Laboratory data

formula, source, Debye temperature [K]
"Al (fcc, low-temperature limit, derived from elastic moduli, elastic)", measured, 428
"Cr (effective bulk value, high-energy LEED limit, diffraction)", measured, 440
NaCl (calorimetric), measured, 280
"Nb3Ge (amorphous, film, calorimetric)", measured, 222
"GaAs (F-43m, zincblende)", measured, 350